Measured properties

| composition | heat of fusion [kJ/mol], measured |
|---|---|
| Li2O | 43 |
| N2O (solid) | 6.5 |
| Hg (solid) | 2.1 |
| CaAl2Si2O8 (anorthite) | 136 |
| GeO2 (hexagonal) | 17 |
| FeF2 (tetragonal) | 52 |
| SrBr2 | 10 |
| Ga | 5.6 |
| TlNO3 | 9.5 |
| PbO | 26 |
| Li (453.7 K) | 3 |
| SiO2 (β quartz) | 8.5 |
| RbF (Fm-3m, B1) | 26 |
| Tl4GeS4 | 16 |
| Rn (at triple point) | 3.2 |
| Zn | 7.4 |
| LiBO2 | 34 |
| Cu2S | 11 |
| Na2Si2O5 (enthalpy term of linear Gibbs energy of fusion) | 36 |
| PbCl2 | 24 |
| Cs (cubic) | 2.2 |
| CdMg | 12 |
| CrSi2 | 128 |
| S | 1.7 |
| KNa2 | 8.7 |
| H2S (cubic) | 2.4 |
| NaClO3 (cubic) | 23 |
| KHF2 (cubic) | 6.6 |
| H2Se | 2.5 |
| Ne (solid) | 0.32 |
| CdI2 (α) | 15 |
| Sb (at the melting point) | 20 |